Experiments find that Nd0.87Co4Sb9.94Ge2.28 (polycrystal, filled skutterudite, modified Curie-Weiss fit, 4-300 K) has a Curie-Weiss temperature of 1.3 K. Experiments find that Mg0.89Cr2O3.89 (fit 150-300 K) has a Curie-Weiss temperature of -401 K. Experiment gives DyNi2B2C (in the basal plane) a Curie-Weiss temperature of 25 K. Experiment gives NdFe4Al8 (I4/mmm, ThMn12 type) a Curie-Weiss temperature of 44 K. Experiments find that Pr3Ga5SiO14 (P321, langasite) has a Curie-Weiss temperature of -2.6 K. Experiments find that Au0.897Mn0.103 (annealed spin-glass alloy, Curie-Weiss fit between T0 and 2T0) has a Curie-Weiss temperature of 5 K. Experiment gives NaGdMnWO6 (P21) a Curie-Weiss temperature of -27 K. Experiments find that (Ni0.96Fe0.04)79P13B8 (amorphous, from high-temperature susceptibility, corrected for Ni79P13B8 matrix) has a Curie-Weiss temperature of 85 K. Experiments find that Co (1500 to 1720 K) has a Curie-Weiss temperature of 1400 K. Experiments find that PrAu2Si2 has a Curie-Weiss temperature of -9.2 K. Experiments find that CoPS3 has a Curie-Weiss temperature of -116 K. Experiment gives Pr0.7Ca0.3CoO3 (perovskite) a Curie-Weiss temperature of -180 K.